| composition | refractive index, measured |
|---|---|
| PbO (approximate) | 2.6 |
| Si (at 514.5 nm) | 4.2 |